composition & method & bond length [Å] \\
\hline
Si (four-coordinate structure, for Si-Si) & experiment & 2.4 \\
Pd16S7 (I-43m, vasilite, shortest Pd-S distance, Pd1 site, for Pd-S) & experiment & 2.3 \\
FeSb2 (Pnnm, Sb-Sb dimer, for Sb-Sb) & experiment & 2.9 \\
Na2Al2Si3O10(H2O)2 (natrolite, water molecule, first H, for O-H) & experiment & 0.98 \\
Rb2SnI6 (for Sn-I) & experiment & 2.8 \\
Cr2O3 (R-3c, corundum, shorter bonds, to outer oxygen faces of the cation pair, for Cr-O) & experiment & 2 \\
MnU6 (tI28, for U-U) & experiment & 2.7 \\
Tl4UO2(CO3)3 (C2/c, shortest U-O bond, for U-O) & experiment & 1.8 \\
Na (Im-3m, bcc, for Na-Na, 300 K) & experiment & 3.7 \\
K2Mo8O16 (Mo(2)-O(3), distorted clusters, for Mo-O) & experiment & 2 \\
ZrSiTe (for Zr-Si) & experiment & 2.9 \\
Gd10I16C4 (for C-C) & experiment & 1.4 \\